{"formula": "Ti (β, low-temperature term of two-exponential fit, for Sc, 1200 to 1560 K)", "source": "experimental", "diffusion prefactor D0 [cm²/s]": 0.0021}
{"formula": "Si (for Bi)", "source": "experimental", "diffusion prefactor D0 [cm²/s]": 1033}
{"formula": "Fe0.05Ti0.95 (polycrystal, for Nb, 1123 to 1533 K)", "source": "experimental", "diffusion prefactor D0 [cm²/s]": 0.00182}
{"formula": "MoSi2 (reactive diffusion, layer grown on Mo, for Si, 1473 to 1623 K)", "source": "experimental", "diffusion prefactor D0 [cm²/s]": 0.8}
{"formula": "NaAlSi3O8 (albite, for Ar, 673 to 1123 K)", "source": "experimental", "diffusion prefactor D0 [cm²/s]": 0.0016}
{"formula": "Cd (P63/mmc, hcp, for Cd, in the basal plane)", "source": "experimental", "diffusion prefactor D0 [cm²/s]": 0.18}
{"formula": "Cr0.1Ni0.9 (polycrystal, for Cr, 1373 to 1543 K)", "source": "experimental", "diffusion prefactor D0 [cm²/s]": 1.4}
{"formula": "Fe (Im-3m, alpha, for S, 1023 to 1173 K)", "source": "experimental", "diffusion prefactor D0 [cm²/s]": 1.68}
{"formula": "Fe (Im-3m, α, for C)", "source": "experimental", "diffusion prefactor D0 [cm²/s]": 0.006}
{"formula": "TiN (for N, 1273 to 1723 K)", "source": "experimental", "diffusion prefactor D0 [cm²/s]": 0.0054}
{"formula": "Cu (interdiffusion, dilute limit, for Si, 998 to 1173 K)", "source": "experimental", "diffusion prefactor D0 [cm²/s]": 0.21}
{"formula": "CdTe (saturated Te pressure, for Cd, 923 to 1173 K)", "source": "experimental", "diffusion prefactor D0 [cm²/s]": 15.8}